In the laboratory, ThSiO4 (at 589 nm, tetragonal, in the basal plane) shows a refractive index of 1.8. In the laboratory, Pt(NH3)2(NO2)2 (isomer with NH3 trans to NH3, least principal value) shows a refractive index of 1.531. In the laboratory, Na2B4O7(H2O)5 (at 589 nm, tincalconite, along c) shows a refractive index of 1.473. According to lab measurements, C (Fd-3m, at 1060 nm, diamond, 298 K) has a refractive index of 2.4. In the laboratory, Co (at 488 nm, in the basal plane) shows a refractive index of 1.88. According to lab measurements, Mn3B2O6 (at 589 nm, jimboite, least principal value) has a refractive index of 1.792. In the laboratory, NaF (at 589 nm, villiaumite) shows a refractive index of 1.328. According to lab measurements, Mg3Al2(SiO4)3 (at 589 nm, pyrope) has a refractive index of 1.71. According to lab measurements, Al2O3 (film, at 1600 nm) has a refractive index of 1.56. In the laboratory, CdS (approximate, over main infrared transmission range) shows a refractive index of 2.25. In the laboratory, Ca2(UO2)(CO3)3(H2O)11 (at 589 nm, liebigite, greatest principal value) shows a refractive index of 1.537. In the laboratory, CaB2Si2O8 (at 583 nm, danburite, greatest principal value) shows a refractive index of 1.636. In the laboratory, In(OH)3 (Im-3, dzhalindite) shows a refractive index of 1.725. According to lab measurements, W (at 472 nm, bulk sample) has a refractive index of 2.99. In the laboratory, Na6Mg(SO4)4 (at 589 nm, vanthoffite, middle principal value) shows a refractive index of 1.4876. In the laboratory, AgCl (infrared window data) shows a refractive index of 2.